Laboratory data

Cu(NO3)2(H2O)3 was studied experimentally, and its formation enthalpy equals -1219 kJ/mol.
As measured, Ag2SO3 is found to have a formation enthalpy of -491.02 kJ/mol.
As measured, LaOCl (tetragonal, 298 K) is found to have a formation enthalpy of -1018.8 kJ/mol.
As measured, Mn(OH)2 (precipitate, 298 K) is found to have a formation enthalpy of -695.4 kJ/mol.
As measured, Mn4N (298 K) is found to have a formation enthalpy of -127.61 kJ/mol.
As measured, Ta2O5 (298 K) is found to have a formation enthalpy of -2100 kJ/mol.
Na2SO4(H2O)10 (298 K) was studied experimentally, and its formation enthalpy equals -4328.8 kJ/mol.
Co(NH3)6(N3)3 (298 K) was studied experimentally, and its formation enthalpy equals 128.4 kJ/mol.
CaAl4O7 (298 K) was studied experimentally, and its formation enthalpy equals -4004 kJ/mol.
Ni(N2H4)3(NO3)2 (298 K) was studied experimentally, and its formation enthalpy equals -448.7 kJ/mol.
DyBr3 (298 K) was studied experimentally, and its formation enthalpy equals -833.8 kJ/mol.
HgBr was studied experimentally, and its formation enthalpy equals -102 kJ/mol.
Cd2Cl4(H2O)5 (monoclinic, 298 K) was studied experimentally, and its formation enthalpy equals -2263 kJ/mol.
As measured, WB (tetragonal, 298 K) is found to have a formation enthalpy of -66.1 kJ/mol.
As measured, CaSi2 (298 K) is found to have a formation enthalpy of -151 kJ/mol.
PdH0.6 was studied experimentally, and its formation enthalpy equals -11.65 kJ/mol.
As measured, Mn2O3 (298 K) is found to have a formation enthalpy of -959 kJ/mol.
As measured, AuSn4 (η, 273 K) is found to have a formation enthalpy of -38.7 kJ/mol.
Bi2S3 (298 K) was studied experimentally, and its formation enthalpy equals -149 kJ/mol.
As measured, YCl3 (298 K) is found to have a formation enthalpy of -984 kJ/mol.
As measured, Ag2F (anti-CdCl2 type) is found to have a formation enthalpy of -212 kJ/mol.
As measured, Na2CO3 (α, 298 K) is found to have a formation enthalpy of -1130.7 kJ/mol.
GaTe (298 K) was studied experimentally, and its formation enthalpy equals -78 kJ/mol.
As measured, Fe4N (γ', 298 K) is found to have a formation enthalpy of -11.1 kJ/mol.